- Mg (heat of sublimation at 25 C, 298 K): cohesive energy (measured) 148 kJ/mol